Values from experiment

By experiment, one obtains for Fe (γ, for N, 1223 to 1623 K) an activation energy of diffusion of 40.3 kcal/mol.

Measurements on Nd (polycrystal, β, for Fe) yield an activation energy of diffusion of 13.6 kcal/mol.

Measurements on U (Im-3m, polycrystal, γ, for Au, 1058 to 1280 K) yield an activation energy of diffusion of 30.4 kcal/mol.

Measurements on Pb (for Pb, 379 to 597 K) yield an activation energy of diffusion of 27.9 kcal/mol.

By experiment, one obtains for Zn0.988Al0.012 (for Zn, along c) an activation energy of diffusion of 19 kcal/mol.

By experiment, one obtains for Ti (polycrystal, β, for Sn, 1223 to 1873 K) an activation energy of diffusion of 31.6 kcal/mol.

By experiment, one obtains for Pb (0.12 at% Ag, for Ag, 493 to 558 K) an activation energy of diffusion of 15.2 kcal/mol.

Measurements on Fe (with 0.7% Mo, for Mo, 1023 to 1148 K) yield an activation energy of diffusion of 75 kcal/mol.